Experimental results

In the laboratory, ErPdBi (polycrystal, half-Heusler, spark plasma sintered) shows a Young's modulus of 110 GPa.

In the laboratory, SiC (ceramic, sintered SiC (SSiC), bulk density 3.1 g/cm3, 293 K) shows a Young's modulus of 410 GPa.